Ti70Nb30
Forbidden gap: 0 eV

Er2Ti2S2O5
Forbidden gap: 1.94 eV

K2Ti6O13
Forbidden gap: 3.5 eV

CoTiO3
Forbidden gap: 2.25 eV